Researchers measured FeS2 (Pnnm, marcasite) and found that its density is 4.88 g/cm³.